{"formula": "Zn3P2 (P42/nmc, tetragonal)", "source": "measured", "unit cell": "a = 8.1 Å, c = 11.45 Å"}
{"formula": "SnP3", "source": "measured", "unit cell": "a = 7.37 Å"}
{"formula": "CsV2F6 (orthorhombic pyrochlore)", "source": "measured", "unit cell": "a = 7.45 Å, b = 7.47 Å, c = 10.44 Å"}
{"formula": "HfAl (B33)", "source": "measured", "unit cell": "a = 3.24 Å, b = 10.8 Å, c = 4.28 Å"}
{"formula": "Fe3Th (hexagonal)", "source": "measured", "unit cell": "a = 5.21 Å"}
{"formula": "PbFCl (P4/nmm, matlockite)", "source": "measured", "unit cell": "a = 4.11 Å, c = 7.23 Å"}
{"formula": "P2O5 (R-P2O5 (three-dimensional network))", "source": "measured", "unit cell": "a = 16.3 Å, b = 8.14 Å, c = 5.26 Å"}
{"formula": "Ru2Ge3 (orthorhombic)", "source": "measured", "unit cell": "a = 11.44 Å, b = 9.24 Å, c = 5.72 Å"}
{"formula": "Ca2.98Mn0.02Mg0.13Al0.20Ti0.58Fe1.49Si2.60O12 (Ia-3d, garnet, natural Ti-garnet)", "source": "measured", "unit cell": "a = 12.12 Å"}
{"formula": "TiN", "source": "measured", "unit cell": "a = 4.23 Å"}
{"formula": "SmPd2P2 (I4/mmm, powder, ThCr2Si2 type)", "source": "measured", "unit cell": "a = 4.1 Å, c = 9.87 Å"}
{"formula": "CdTeO3 (cubic)", "source": "measured", "unit cell": "a = 5.34 Å"}
{"formula": "Fe4.67(SO4)6(OH)2(H2O)20 (ferricopiapite)", "source": "measured", "unit cell": "a = 7.39 Å, b = 18.21 Å, c = 7.29 Å"}
{"formula": "K(H3O)(UO2)(SiO4) (boltwoodite)", "source": "measured", "unit cell": "a = 7.07 Å, b = 7.06 Å, c = 6.64 Å"}
{"formula": "Cu2ZrF8(H2O)12 (monoclinic)", "source": "measured", "unit cell": "a = 15.89 Å, b = 9.65 Å, c = 11.92 Å"}
{"formula": "Ce2N2O (hexagonal)", "source": "measured", "unit cell": "a = 3.88 Å, c = 6.06 Å"}
{"formula": "AgCuSe (orthorhombic, in two-phase Ag1.5Cu0.5Se sample, 293 K)", "source": "measured", "unit cell": "a = 4.11 Å, b = 20.35 Å, c = 6.31 Å"}
{"formula": "HgNa (HgNa type (oC16))", "source": "measured", "unit cell": "a = 7.19 Å, b = 10.79 Å, c = 5.21 Å"}
{"formula": "Li3Bi (Fm-3m, D0_3)", "source": "measured", "unit cell": "a = 6.71 Å"}
{"formula": "FeNb0.6W0.4O4 (powder, wolframite)", "source": "measured", "unit cell": "b = 5.66 Å"}
{"formula": "K2Mn3(OH)2(VO4)2", "source": "measured", "unit cell": "a = 15.2 Å, b = 6.16 Å, c = 5.4 Å"}
{"formula": "Fe (α)", "source": "measured", "unit cell": "a = 2.87 Å"}
{"formula": "CuLa3SiSe7 (hexagonal)", "source": "measured", "unit cell": "a = 10.71 Å"}
{"formula": "NbSn2 (CuMg2 type, orthorhombic)", "source": "measured", "unit cell": "c = 19.13 Å"}